Laboratory data

C (Fd-3m, diamond, donor, approximate, for P) by measurement -> defect level below the conduction band 0.57 eV
Ge (acceptor, for Mn) by measurement -> defect level below the conduction band 0.37 eV
Si (double acceptor, -/2- transition, thermal activation energy, for CuH complex) by measurement -> defect level below the conduction band 0.36 eV
Si (double donor, for S) by measurement -> defect level below the conduction band 0.3 eV
GaAs (apparent activation energy of thermal electron emission, for Cr) by measurement -> defect level below the conduction band 0.84 eV
Si0.96Ge0.04 (film, -/-- transition, apparent activation energy, strained n-type layer, alpha irradiated, for divacancy) by measurement -> defect level below the conduction band 0.24 eV
GaAs (EL2 0/+ charge transition, for EL2 centre) by measurement -> defect level below the conduction band 0.75 eV
Si (for vacancy-phosphorus complex) by measurement -> defect level below the conduction band 0.44 eV
Si (acceptor, for oxygen-vacancy pair) by measurement -> defect level below the conduction band 0.16 eV
Si (acceptor, deep, for Pt) by measurement -> defect level below the conduction band 0.25 eV
Si (other of two charge states, for divacancy) by measurement -> defect level below the conduction band 0.39 eV
GaP (isoelectronic trap, for Cd-O pair) by measurement -> defect level below the conduction band 0.4 eV
C (diamond, donor, A-aggregate, type Ia, for nearest-neighbour substitutional N pair) by measurement -> defect level below the conduction band 4 eV
SnO2 (P42/mnm, rutile, donor, deep level, for O vacancy) by measurement -> defect level below the conduction band 0.15 eV
Si (acceptor, for Os) by measurement -> defect level below the conduction band 0.22 eV
C (diamond, donor, isolated substitutional, for N) by measurement -> defect level below the conduction band 1.7 eV
GaAs (film, epitaxial (VPE, LPE), Cr-doped, for Cr, 77 K) by measurement -> defect level below the conduction band 0.65 eV
SiC (P63mc, 6H, double acceptor, n-type, irradiated, for divacancy) by measurement -> defect level below the conduction band 1.1 eV
Si (interstitial O bound to a vacancy, for oxygen-vacancy pair) by measurement -> defect level below the conduction band 0.16 eV
GaP (second acceptor, substitutional, for Ni) by measurement -> defect level below the conduction band 0.82 eV
Si (acceptor, Si-E center, electron-irradiated n-type, for vacancy-phosphorus pair) by measurement -> defect level below the conduction band 0.4 eV
Si (double donor, singly ionized state, isolated substitutional, for Te) by measurement -> defect level below the conduction band 0.41 eV
AlN (film, triply charged (3+) state, Mg-doped, Coulomb term neglected, for N vacancy, 10 K) by measurement -> defect level below the conduction band 0.88 eV
Si (interstitial, acceptor, Mn-/Mn0 transition, approximate, for Mn) by measurement -> defect level below the conduction band 0.13 eV
Si (activation enthalpy, for CH complex) by measurement -> defect level below the conduction band 0.16 eV
Ge (Fd-3m, diamond, donor, for Li) by measurement -> defect level below the conduction band 0.009 eV
GaP (second acceptor, substitutional, for Cr) by measurement -> defect level below the conduction band 0.5 eV
C (diamond, donor, activation energy, for P) by measurement -> defect level below the conduction band 0.57 eV
GaN (donor, extended-defect behaviour, likely linked to dislocations, for N vacancy) by measurement -> defect level below the conduction band 0.19 eV
Si (acceptor, radiation-induced, off-centre substitutional site, for substitutional O (vacancy trapped by interstitial oxygen)) by measurement -> defect level below the conduction band 0.16 eV
GaP (F-43m, zincblende, shallow donor, Ga site, for Si) by measurement -> defect level below the conduction band 0.085 eV
SiC (4H, acceptor, for Cr) by measurement -> defect level below the conduction band 0.15 eV